Experimental results

Measurements on Zn (at 441 nm, computed from measured optical constants) yield a reflectance of 73 %.

Measurements on Ni4.77As2 (at 640 nm, orcelite, polished section) yield a reflectance of 56 %.

By experiment, one obtains for MnSiO3 (at 589.3 nm, rhodonite) a reflectance of 7.1 %.

Measurements on V7S8 (P3221, at 400 nm, eliopoulosite, ordinary ray, natural mineral with minor Ni, Fe, Co, Mo, in the basal plane) yield a reflectance of 32 %.

Measurements on Rh (film, at 200 nm, evaporated film, little aging in air) yield a reflectance of 49 %.

Measurements on W (at 10000 nm) yield a reflectance of 96 %.

Measurements on Cu5Te3 (at 580 nm, weissite, R1, lower of the bireflectance pair) yield a reflectance of 31.5 %.

By experiment, one obtains for Sb2S3 (at 420 nm, stibnite, minimum) a reflectance of 34 %.

By experiment, one obtains for CuAgS (at 546 nm, stromeyerite, R1, minimum, polarised, in air) a reflectance of 26.6 %.

Measurements on Zn (P63/mmc, at 460 nm, hcp) yield a reflectance of 84 %.

Measurements on Fe2SiO4 (at 589 nm, fayalite) yield a reflectance of 8.9 %.

By experiment, one obtains for Zn (at 265.3 nm, acid-etched surface, near-normal incidence (5 deg), 298 K) a reflectance of 64.5 %.

Measurements on PbSe (at 470 nm, clausthalite, natural mineral, may contain some S) yield a reflectance of 55.4 %.

By experiment, one obtains for Bi3Te2S (P-3m1, at 700 nm, sulphotsumoite, R1, lower of two polarised values) a reflectance of 53.6 %.

By experiment, one obtains for Ag (silver, white-light average, not a single wavelength) a reflectance of 85 %.

Measurements on Pt (at 546 nm) yield a reflectance of 70.3 %.

Measurements on CuFeS2 (I-42d, chalcopyrite) yield a reflectance of 44 %.

Measurements on FeAsS (at 370 nm, arsenopyrite, mean over grains, unpolarised, in air) yield a reflectance of 51 %.

Measurements on Al (film, at 10000 nm, freshly evaporated opaque film) yield a reflectance of 98.7 %.

By experiment, one obtains for AuAgTe4 (P2/c, at 580 nm, sylvanite, R2, higher-reflectance polarisation, polished section) a reflectance of 61.6 %.

Measurements on CoAsS (at 540 nm, cobaltite) yield a reflectance of 50 %.

Measurements on Cu5FeS4 (Pbca, at 580 nm, bornite) yield a reflectance of 24.4 %.

By experiment, one obtains for CuFeS2 (I-42d, at 640 nm, chalcopyrite, R1, lower of two polarisations) a reflectance of 40.7 %.

By experiment, one obtains for Zn (at 1060 nm, cast) a reflectance of 79.4 %.

By experiment, one obtains for SnSb (at 640 nm, stistaite, polished section) a reflectance of 82 %.

By experiment, one obtains for Zn (at 589 nm, derived from measured n and k) a reflectance of 75 %.

Measurements on Ni (at 750 nm, derived from optical constants, 298 K) yield a reflectance of 70 %.

Measurements on TiFe2O4 (Fd-3m, at 546 nm, ulvospinel) yield a reflectance of 15.5 %.

Measurements on Rh (film, at 220 nm, freshly evaporated) yield a reflectance of 57.8 %.

By experiment, one obtains for Cu2O (at 590 nm) a reflectance of 22.5 %.

By experiment, one obtains for Bi2Te2S (R-3m, at 580 nm, tetradymite, R2, higher of the two polarised reflectances) a reflectance of 56.6 %.

By experiment, one obtains for PbSe (Fm-3m, at 580 nm, clausthalite) a reflectance of 49.2 %.